Experimental results

composition	reflectance (experimental) [%]
Pd (at 413 nm)	63.9
As (film, at 589 nm, 298 K)	46.5
AgAsS2 (C2/c, at 400 nm, smithite, R2, higher polarised reflectance)	44
CuAuTe4 (at 400 nm, kostovite, R1, lower-reflectance polarisation)	38.7
Pb2As2S5 (P21/m, at 580 nm, dufrenoysite, R1, lower of two polarisations)	35
Zr (at 600 nm, electron-beam melted, polished, rms roughness 0.19 um, 298 K)	48.1
PbS (Fm-3m, at 546 nm, galena)	43.1
Al2Mg3 (at 235 nm)	64.2
BaSO4 (at 10000 nm, barite, smooth surface)	16
CuGaS2 (I-42d, at 580 nm, gallite, natural mineral)	18.6
Pt (polycrystal, at 1500 nm, fcc, polished)	80.6
Fe3AlC0.8 (at 555 nm)	46
Ti (at 10000 nm, largest of several measurements, 300 K)	97
Pb2As2S5 (P21/m, at 700 nm, dufrenoysite, R1, lower of two polarisations)	30.3
KAlSi3O8 ((001) face, at 22000 nm, adularia, natural crystal, along b)	35.7
Rh (film, at 220 nm, freshly evaporated)	58.5
BaTiO3 (at 23200 nm, reststrahlen peak maximum, 298 K)	94
CuS (P63/mmc, at 400 nm, covellite, unpolarised, mean over many grain orientations, natural mineral)	20.6
Pb3As4S9 (P-1, at 580 nm, baumhauerite, R2, polarised, anisotropic section)	38.8
TlAsS2 (P21/c, lorandite, orange light)	23
Se (at 413 nm, grey)	40
As (at 546 nm, trigonal (native arsenic), in air, R2 (higher of two polarised reflectances))	55.7
Pt (at 650 nm, native platinum, cubic)	74.3
Ni (at 500 nm, polished, 293 K)	61.2